Experimental results

YNH4(PO3)4 (type VII) was studied experimentally, and its unit cell equals a = 11.927 Å, b = 10.357 Å, c = 17.309 Å.
As measured, Tl2Sn2S5 (monoclinic) is found to have a unit cell of a = 11.115 Å, b = 7.723 Å, c = 11.492 Å.
As measured, As8S9 (alacranite) is found to have a unit cell of a = 9.942 Å, b = 9.601 Å, c = 9.178 Å.
As measured, Hf6Ni7Al16 (Fm-3m, G phase, Mg6Cu16Si7 type, nominal composition) is found to have a unit cell of a = 12 Å.
PdBe5 (PdBe5 type) was studied experimentally, and its unit cell equals a = 5.969 Å.
As measured, Mg10Si3O14(OH)4 (superhydrous phase B, 300 K) is found to have a unit cell of a = 5.102 Å.
CoSi (cP8) was studied experimentally, and its unit cell equals a = 4.45 Å.
As measured, Fe3O4 (Fd-3m, spinel) is found to have a unit cell of a = 8.398 Å.
As measured, Nb2C (P63/mmc, Fe2N type) is found to have a unit cell of a = 3.127 Å, c = 4.972 Å.
As measured, Ge1.57Sb10.43Te5 (trigonal) is found to have a unit cell of a = 4.258 Å, c = 97.23 Å.
USb (Fm-3m, NaCl type) was studied experimentally, and its unit cell equals a = 6.203 Å.
Cu0.6Ge0.3Cr1.4Se3 (tetragonal, 70 mol% Cr2Se3) was studied experimentally, and its unit cell equals a = 11.987 Å.
As measured, FePO4 (heterosite) is found to have a unit cell of a = 5.83 Å, b = 9.76 Å, c = 4.769 Å.
As measured, Cu3AsSe4 (disordered zincblende, high-temperature phase, above 713 K) is found to have a unit cell of a = 5.5 Å.
As measured, In2S3 (film, cubic, undoped, spray-deposited on glass, 298 K) is found to have a unit cell of a = 10.71 Å.
Pb3Bi2S6 (xilingolite, monoclinic, natural mineral) was studied experimentally, and its unit cell equals b = 4.078 Å.
As measured, MnBi (P63/mmc, NiAs type) is found to have a unit cell of a = 4.26 Å, c = 6.08 Å.
KCrF3 (tetragonal perovskite-type) was studied experimentally, and its unit cell equals a = 4.274 Å, c = 4.019 Å.
As measured, WB (β, CrB type) is found to have a unit cell of a = 3.19 Å, b = 8.4 Å, c = 3.07 Å.
As measured, Np2S3 (Sb2S3 type) is found to have a unit cell of a = 10.3 Å, b = 10.6 Å, c = 3.85 Å.
As measured, CaAl2Si4O12(H2O)4 (laumontite, fully hydrated natural mineral) is found to have a unit cell of b = 13.18 Å.
(Mn0.78Fe0.22)23B6 (Fm-3m, τ, Cr23C6 type) was studied experimentally, and its unit cell equals a = 10.697 Å.
As measured, NH4H2PO2 is found to have a unit cell of a = 7.57 Å, b = 11.47 Å, c = 3.98 Å.
Li3Sb (P63/mmc, α, D0_18) was studied experimentally, and its unit cell equals a = 4.701 Å, c = 8.309 Å.
As measured, AgGaTe2 (I-42d, chalcopyrite) is found to have a unit cell of a = 6.29 Å.
As measured, Pb2Bi2S5 (cosalite) is found to have a unit cell of a = 19.1 Å, b = 23.89 Å, c = 4.06 Å.
As measured, NbS2 (trigonal prismatic coordination) is found to have a unit cell of a = 3.31 Å.
As measured, UO2.83 (hexagonal, orthohexagonal cell axes) is found to have a unit cell of a = 6.68 Å, b = 3.86 Å, c = 4.17 Å.
As measured, EuTiO3 (perovskite type) is found to have a unit cell of a = 3.897 Å.
As measured, V2FeO4 (cubic) is found to have a unit cell of a = 8.485 Å.
Eu2O3 (monoclinic) was studied experimentally, and its unit cell equals a = 14.082 Å, b = 3.604 Å, c = 8.778 Å.
As measured, Sb2S1.5Se1.5 (powder) is found to have a unit cell of a = 11.49 Å, b = 3.93 Å, c = 11.39 Å.